Measured properties

## HfC (fcc)
Lab-measured results
density: 13 g/cm³

## Mg3(PO4)2 (farringtonite)
Lab-measured results
density: 2.8 g/cm³

## Al2Si2O5(OH)4 (nacrite, specific gravity)
Lab-measured results
density: 2.6 g/cm³

## Na2CO3(H2O)10 (monoclinic, 290 K)
Lab-measured results
density: 1.4 g/cm³